{"formula": "V (enthalpy of atomisation at 298 K, 298 K)", "source": "lab-measured", "cohesive energy [kJ/mol]": 515}
{"formula": "Mg (sublimation enthalpy at 298.15 K, 298 K)", "source": "lab-measured", "cohesive energy [kJ/mol]": 144}
{"formula": "Y (standard enthalpy of atomisation, 298 K)", "source": "lab-measured", "cohesive energy [kJ/mol]": 423}
{"formula": "Ni (standard enthalpy of atomization)", "source": "lab-measured", "cohesive energy [kJ/mol]": 430}
{"formula": "Mg (atomisation enthalpy at 298 K, 298 K)", "source": "lab-measured", "cohesive energy [kJ/mol]": 150}
{"formula": "Ni (atomization enthalpy at 0 K, 0 K)", "source": "lab-measured", "cohesive energy [kJ/mol]": 428}
{"formula": "Re (enthalpy of atomization at 298.15 K, 298.15 K)", "source": "lab-measured", "cohesive energy [kJ/mol]": 770}
{"formula": "V (bcc, atomisation enthalpy at 298 K, 298 K)", "source": "lab-measured", "cohesive energy [kJ/mol]": 514}